When CaTiO3 (Pnma, perovskite, X-ray density) is measured, the density is 4.036 g/cm³.